Values from experiment

formula	elastic constant C12 (lab-measured) [GPa]
Dy (hexagonal, 298 K)	25.5
TiC (Fm-3m, halite)	106
CuCl (F-43m, sphalerite)	36.3
RbAl(SO4)2(H2O)12 (298 K)	10.33
LiBr (300 K)	18.9
NaF (300 K)	23.8
LiTaO3 (constant field, 298 K)	47
Mg (P63/mmc, hcp, 300 K)	25.61
Pb	44
U (orthorhombic, adiabatic, 298 K)	46.5
Lu (P63/mmc, hcp, 147.4 K)	32
CdF2 (cubic)	67